- InSb: elastic constant C12 (experimental) 33.51 GPa
- Al68.7Pd21.7Mn9.6 (quasicrystal): elastic constant C12 (experimental) 85 GPa
- CaF2: elastic constant C12 (experimental) 44.01 GPa
- K0.8Na0.2NbO3 (constant field, [001]c-poled multidomain crystal, effective 4mm symmetry, 298 K): elastic constant C12 (experimental) 150 GPa